Kr (Fm-3m, fcc, solid, below -157.39 C) by measurement -> unit cell a = 5.81 Å
WOBr4 (I4) by measurement -> unit cell a = 9.002 Å, c = 3.935 Å
NbSn2 (CuMg2 type) by measurement -> unit cell a = 5.65 Å, b = 9.85 Å
Tl2Te3 (monoclinic) by measurement -> unit cell a = 17.413 Å, b = 6.552 Å, c = 7.91 Å